Experimental results

Experiment gives Na (P63/mmc, α, hcp, for Na-Na) a bond length of 3.8 Å.
Experiment gives S (Fddd, α-S8 (orthorhombic), mean in S8 ring, for S-S, 298 K) a bond length of 2 Å.
Experiment gives GdCl3(H2O)6 (P2/c, monoclinic, O(1) site, for Gd-O) a bond length of 2.4 Å.
Experiment gives MnO2 (P42/mnm, β (pyrolusite), typical distance in MnO6 octahedra, for Mn-O) a bond length of 1.9 Å.
Experiments find that MgSe (mean metal-anion distance, for Mg-Se) has a bond length of 2.7 Å.
Experiments find that Fe (Im-3m, bcc, for Fe-Fe, 298 K) has a bond length of 2.5 Å.
Experiment gives K (for K-K) a bond length of 4.6 Å.
Experiments find that Xe (solid, for Xe-Xe) has a bond length of 4.3 Å.
Experiment gives Cd3(PO4)2 (β', grand mean over phosphate tetrahedra, for P-O) a bond length of 1.5 Å.
Experiments find that (NH4)2Te(S2O3)2 (P21/c, monoclinic, S1-S2 bond, for S-S) has a bond length of 2.1 Å.
Experiment gives CoNb3S6 (P6322, ordered 2s-NbS2 type, for Co-S) a bond length of 2.4 Å.
Experiments find that Pr2Si2O7 (P21/c, α, shortest, Si(1)-O(4), for Si-O) has a bond length of 1.6 Å.
Experiment gives Ca3Ag8 (Ca3Ag8 type, cI44, for Ca-Ca) a bond length of 3.5 Å.
Experiment gives CuCl (P63mc, wurtzite, average over the four bonds, for Cu-Cl) a bond length of 2.4 Å.
Experiment gives Cs2ZnBr4 (Pnma, shortest in distorted tetrahedron, for Zn-Br) a bond length of 2.4 Å.
Experiments find that Y0.4Pr0.6Ba2Cu3O7 (orthorhombic, Ba-O(3) bond, for Ba-O) has a bond length of 3 Å.
Experiments find that Mg2Sn (Fm-3m, anti-fluorite, for Mg-Sn) has a bond length of 2.9 Å.
Experiments find that MoN (hexagonal, within triangular Mo3 cluster, for Mo-Mo) has a bond length of 2.7 Å.
Experiment gives CrPS4 (C2, mean, for Cr-S) a bond length of 2.4 Å.
Experiment gives CrO2 (P42/mnm, rutile, for Cr-O) a bond length of 1.9 Å.
Experiment gives LiY(PO3)4 (C2/c, shortest Y-O in YO8 polyhedron, for Y-O, 298 K) a bond length of 2.3 Å.
Experiments find that CsHgCl3 (deformed perovskite, two nearest Cl neighbours, for Hg-Cl) has a bond length of 2.3 Å.
Experiments find that Pt (Fm-3m, fcc, foil, for Pt-Pt) has a bond length of 2.8 Å.
Experiment gives Ni40Nb60 (amorphous, for Ni-Ni) a bond length of 2.5 Å.
Experiments find that DyBa2Cu3O7 (Pmmm, orthorhombic, Cu(2)-O(2) in-plane bond, for Cu-O) has a bond length of 1.9 Å.
Experiments find that Na4Al3Si3O12Cl (sodalite, for Si-O) has a bond length of 1.6 Å.
Experiment gives Mn1.5Fe0.5PO4(OH) (P21/c, triploidite, shortest bond at P(2) site, P(2)-O(8), for P-O) a bond length of 1.5 Å.
Experiment gives KBr (cation-anion spacing, half the cubic cell edge, for K-Br) a bond length of 3.3 Å.
Experiment gives CaSiO3 (wollastonite, mean of tetrahedron, site Si2, for Si-O) a bond length of 1.6 Å.
Experiments find that CaB3O5(OH) (P21/c, fabianite, shortest B-O at tetrahedral B(2), for B-O) has a bond length of 1.4 Å.
Experiments find that TeCr2O6 (P42/mnm, trirutile, Cr-Cr distance within edge-sharing octahedral dimer, for Cr-Cr) has a bond length of 3 Å.
Experiments find that Sr (P63/mmc, hcp, phase above 215 C, for Sr-Sr) has a bond length of 4.3 Å.